Measurements on Ce3S4 (293 K) yield a thermal conductivity of 3.49 W/(m K).

By experiment, one obtains for Ta4AlC3 (413 MAX phase, lattice part, 298 K) a thermal conductivity of 19 W/(m K).

Measurements on MgAg0.965Ni0.005Sb0.99 (polycrystal, p-type, total, approximate value, ball milled and hot pressed, 518 K) yield a thermal conductivity of 1.1 W/(m K).

Measurements on H2O (ice, 252.84 K) yield a thermal conductivity of 2.4 W/(m K).